compound & method & unit cell \\
\hline
K6P6O18(H2O)3 & experiment & a = 6.803 Å, b = 17.45 Å, c = 9.195 Å \\
Gd2Ti2O7 (Fd-3m, pyrochlore) & experiment & a = 10.182 Å \\
GaFeO3 (Ga(2-x)Fe(x)O3 with x about 1, orthorhombic) & experiment & a = 8.75 Å, b = 9.4 Å, c = 5.07 Å \\
ThMn2 (P63/mmc, C14) & experiment & a = 5.485 Å, c = 8.896 Å \\
Pb6Cr(CrO4)2(SO4)(OH)7FCl (evanichite, trigonal) & experiment & a = 7.759 Å \\
V2MgO4 (Fd-3m, spinel) & experiment & a = 8.411 Å \\
KSbO3 (Pn-3, cubic) & experiment & a = 9.6 Å \\
(NH4)3Sn3F11 & experiment & a = 6.472 Å, b = 12.656 Å, c = 8.028 Å \\